Measured properties

Researchers measured Al2O3 (ceramic, 96% alumina) and found that its Young's modulus is 314 GPa. Researchers measured MgAl2O4 (Fd-3m, ceramic, spinel, approximate, transparent ceramic) and found that its Young's modulus is 280 GPa. When SiO2 (amorphous, 298 K) is measured, the Young's modulus is 71 GPa. When Si ((111) face, in the plane of a (111) wafer) is measured, the Young's modulus is 169 GPa. When Al2O3 (ceramic, 99.7% pure, >99% dense, 2 um grains) is measured, the Young's modulus is 386 GPa. Researchers measured SiO2 (amorphous, fused silica fibre) and found that its Young's modulus is 71.9 GPa. When Mo (wire, tensile modulus) is measured, the Young's modulus is 360 GPa. When Ti (commercially pure, unalloyed grades, 477 K) is measured, the Young's modulus is 96.5 GPa.